Values from experiment

Experiment gives CdSe (derived from conduction offset and gaps, with ZnTe, ZnTe's edge is higher) a size of the valence band offset of 0.7 eV.
Experiment gives ZnS (with Cu2S) a size of the valence band offset of 1.4 eV.
Experiments find that CuInS2 (with CuI) has a size of the valence band offset of 0.1 eV.
Experiments find that Ga2O3 (polycrystal, polycrystalline Ga2O3, by oxidation, with GaN, GaN's edge is higher) has a size of the valence band offset of 1.4 eV.
Experiments find that ZrO2 (film, ultrathin interfacial GeOx or Zr-O-Ge bonding, with Ge, Ge's edge is higher) has a size of the valence band offset of 3.22 eV.
Experiment gives InN ((0001) face, wurtzite, In/Ga-polar, includes polarization effects, with GaN, InN's edge is higher) a size of the valence band offset of 1.04 eV.
Experiments find that SrTiO3 (film, epitaxial SrTiO3 on n-type Si(001), with Si, Si's edge is higher) has a size of the valence band offset of 2 eV.
Experiment gives InAs (InAs grown on GaSb, with GaSb) a size of the valence band offset of 0.51 eV.